Reported measurements

## Mg (highest-purity specimen, 100 K)
Experimental results
thermal conductivity: 169 W/(m K)

## C (diamond, approximate, fairly pure crystal, 298 K)
Experimental results
thermal conductivity: 2000 W/(m K)

## MgO (typical value, 1473.2 K)
Experimental results
thermal conductivity: 6.6 W/(m K)

## Na0.99Ca0.01Al1.01Si2.99O8 (powder, albite, bulk mineral average, from water-saturated powder)
Experimental results
thermal conductivity: 2.3 W/(m K)

## CeO2 (ceramic, 99+% pure, density 7.0 g/cm3)
Experimental results
thermal conductivity: 12.1 W/(m K)

## GeTe (lattice part, broad maximum between 70 and 100 K, 70 to 100 K)
Experimental results
thermal conductivity: 5.3 W/(m K)

## TaB2
Experimental results
thermal conductivity: 10.9 W/(m K)

## ZrB2 (P6/mmm, ceramic, AlB2 type (C32))
Experimental results
thermal conductivity: 60 W/(m K)

## Si3N4 (ceramic, hot-pressed, 1273 K)
Experimental results
thermal conductivity: 17 W/(m K)

## H2O (ice, 173 K)
Experimental results
thermal conductivity: 3.5 W/(m K)

## Ir (approximate design value)
Experimental results
thermal conductivity: 148 W/(m K)

## Zn0.98Ga0.02O (nylon-lined ball milled, 1273 K)
Experimental results
thermal conductivity: 5 W/(m K)

## Ti (commercially pure)
Experimental results
thermal conductivity: 20.5 W/(m K)

## Zn (0.2% impurities, 473 K)
Experimental results
thermal conductivity: 107 W/(m K)

## P (black phosphorus, thickness above 15 nm, along zigzag)
Experimental results
thermal conductivity: 40 W/(m K)

## Au (573 K)
Experimental results
thermal conductivity: 306 W/(m K)